Laboratory data

formula, source, linear thermal expansion coefficient [10⁻⁶/K]
"TiN (film, CVD coating on cemented carbide)", measured, 9.5